Experimental results

Measurements on Sn (film, 200 K) yield an electron mean free path of 55 nm.